Q: What microindentation hardness has been measured for AgGaSe2 (I-42d, chalcopyrite)?
A: 4.4 GPa.

Q: What microindentation hardness has been measured for TiC?
A: 32 GPa.

Q: What microindentation hardness has been measured for Cr (Berkovich indenter, 2 N load)?
A: 1.7 GPa.

Q: What microindentation hardness has been measured for Ti5Si3 (load 1.0 N, 293 K)?
A: 9.86 GPa.

Q: What microindentation hardness has been measured for HfB2 (hexagonal)?
A: 29 GPa.

Task: give the experimental result for C (amorphous, film, amorphous carbon, hydrogen-free, ion beam deposited at 750 eV on Ti, vacuum annealed at 590 C).
Answer: microindentation hardness 54 GPa

Q: What microindentation hardness has been measured for Al6Si2O13 (mullite, approximate value, 298 K)?
A: 14 GPa.

Task: give the experimental result for SiC (293 K).
Answer: microindentation hardness 33.4 GPa